Experimental results

- FeAsS (P21/c, arsenopyrite, for Fe-S): bond length (experimental) 2.23 Å
- Co5Ge2.2Nd6 (P-6m2, between partially occupied Ge sites, for Ge-Ge): bond length (experimental) 2.709 Å
- FeCl2(H2O)2 (C2/m, for Fe-O): bond length (experimental) 2.075 Å
- PbBr2 (for Pb-Br): bond length (experimental) 2.967 Å
- Sn (white, tetragonal, for Sn-Sn, 298 K): bond length (experimental) 3.02 Å
- SeNb2F14 (P21/c, shortest of several Se-F distances, for Se-F): bond length (experimental) 1.64 Å
- Co9S8 (cF68, octahedral Co(1) to S(2), for Co-S): bond length (experimental) 2.39 Å
- Ba10(ReO5)6(OH)2 (basal bond of square pyramid, for Re-O): bond length (experimental) 1.8 Å
- Mn (P4132, β, A13, for Mn-Mn, 298 K): bond length (experimental) 2.373 Å
- Ba2YCu3O6.06 (P4/mmm, tetragonal, Ba-O(1), for Ba-O, 298 K): bond length (experimental) 2.7751 Å
- La0.8Ca0.15Ag0.05MnO3 (Pnma, ceramic, orthorhombic perovskite, mean Mn-O distance, for Mn-O): bond length (experimental) 1.966 Å
- Be (Im-3m, bcc (A2), for Be-Be, 1573 K): bond length (experimental) 2.21 Å
- Bi2Te2S (for Bi-Te): bond length (experimental) 3.11 Å
- N3P3F6 (ring bond, for P-N): bond length (experimental) 1.57 Å
- ZrSiO4 (zircon, shorter of two Zr-O distances, for Zr-O): bond length (experimental) 2.131 Å
- LiLuGeO4 (Pnma, olivine type, average over LiO6 octahedron, for Li-O): bond length (experimental) 2.235 Å